Reported measurements

compound	electron mobility (measured) [cm²/(V s)]
GaN (α, relatively pure samples, Hall, 300 K)	1245
InSb (298 K)	70000
InP (4.5e+07 carriers per cm³, Fe-doped semi-insulating, wafer annealed 900 C 50 h, Hall)	1900
In0.72Ga0.28As0.60P0.40 (film, 3e+18 carriers per cm³, Ge-doped n-type LPE layer, nominal composition, Hall, 77 K)	1105
Ga0.12In0.88P0.75As0.25 (film, epitaxial layer on InP, 77 K)	14460
GaAs (film, 1e+13 carriers per cm³, n-type, unintentionally doped epilayer, 77 K)	210000
AgCl (photoelectrons, microscopic and drift mobility equal, 298 K)	50
InP (4.5e+16 carriers per cm³, n-type, 293 K)	2920
SiC (P63mc, 6H, varies with doping density, along c, 300 K)	60
Al0.2Ga0.8Sb (film, 2.3e+17 carriers per cm³, n-type, Te-doped, in the dark, Hall, 77 K)	876
Hg0.79Cd0.21Te (film, 7.5e+14 carriers per cm³, n-type, Hg-annealed epilayer, Hall, 77 K)	92000
GaAs (F-43m, zincblende, semi-insulating wafer, supplier specification)	4920
ZnO (film, 1.3e+21 carriers per cm³, Al-doped (2 wt% Al2O3 target), RF sputtered on (11-20) sapphire, 1.2 nm/min)	34
Ga2O3 (film, 1.2e+18 carriers per cm³, β, n-type, Si-doped homoepitaxial (001) layer, 298 K)	88
AlN (film, n-type, Si-doped heteroepilayer on SiC, maximum, 240 K)	285
Ga2Se3 (defect zinc blende)	10
PbTe (3.4e+17 carriers per cm³, n-type, degenerate, Hall, 4.2 K)	1750000
Si (dopant concentration below 1e15 cm-3, 298 K)	1400
Ti0.92Nb0.08O2 (I41/amd, film, anatase, approximate, polycrystalline, carrier density 1.9-2.0e21 cm-3, Hall)	5
FeSi2 (Cmce, polycrystal, β, Co-doped, n-type, 298 K)	0.3
Ga2O3 (film, β, Si-doped n-type, approximate, LPCVD film on (010) Ga2O3, 298 K)	120
SnO2 (film, 9e+12 carriers per cm³, n-type, solution-processed film, Hall)	100.3
GaAs (semi-insulating, undoped, Hall, 296 K)	4500
PbS (galena)	650
SiC (F-43m, 1e+16 carriers per cm³, 3C, carriers is donor doping density)	750
Ti0.92Nb0.08O2 (I41/amd, film, anatase, approximate, polycrystalline with lower crystallinity, carrier density 2.3-4.0e20 cm-3, Hall)	2
Ge0.07GaN (film, 5.5e+19 carriers per cm³, n-type, polycrystalline, sputtered at 150 W, Hall, 298 K)	4
PbTe (largest measured, nearly pure, 300 K)	1600
In0.5Ga0.5As	12000
Pb0.78Sn0.22Te (4e+14 carriers per cm³, n-type, 1.4 at.% In, Hall, 77 K)	8000
GaAs (n-type, ND 5.02e14, NA 1.36e14 cm-3, Hall, 77 K)	107000
C (Fd-3m, diamond, natural diamond)	2200